C (carbolite, approximate, preliminary, optical absorption) by measurement -> optical gap 2.0 eV
ZnO (P63mc, film, wurtzite, direct, spray-deposited film) by measurement -> optical gap 3.3 eV
Si0.922H0.066N0.012 (amorphous, film, hydrogenated, 6.6 at.% H, 1.2 at.% N, ellipsometry) by measurement -> optical gap 1.4 eV
B6P (R-3m, 300 K) by measurement -> optical gap 3.3 eV
In2O3 (amorphous) by measurement -> optical gap 3.3 eV
CuFeS2 (I-42d, chalcopyrite, optical absorption edge) by measurement -> optical gap 0.5 eV
InP (approximate value, 298 K) by measurement -> optical gap 1.3 eV
NiO (film, spin-coated sol-gel film, non-stoichiometric NiOx, ellipsometry) by measurement -> optical gap 3.6 eV
SnO2 (film, direct allowed fit; porous nanocrystalline film, 6.6 nm crystallites, gap raised by small grain size, Tauc plot, 298 K) by measurement -> optical gap 3.96 eV
In2O3 (film, direct allowed, 74.3 nm thick, annealed at 200 C, Tauc plot) by measurement -> optical gap 3.71 eV
As2Se2Te (amorphous, optical absorption edge) by measurement -> optical gap 1.01 eV
ZnO (P63mc, film, wurtzite, sol-gel, solution 2, preheated 250 C, not annealed, optical transmittance) by measurement -> optical gap 3.28 eV
Si (indirect, approximate, from linear extrapolation of square root of absorption coefficient, optical absorption extrapolation, 298 K) by measurement -> optical gap 1.1 eV
GaAs (photon energy where absorption coefficient is 100 cm-1, 298 K) by measurement -> optical gap 1.38 eV
B (amorphous, film, 0 at% H) by measurement -> optical gap 0.7 eV
CsAgCl2 (powder, indirect, microcrystals grown with NaCl additive (Na/Ag = 0.5), Tauc plot) by measurement -> optical gap 4.38 eV